Values from experiment

formula, source, pressure slope of the gap [meV/GPa]
InSb, experimental, 150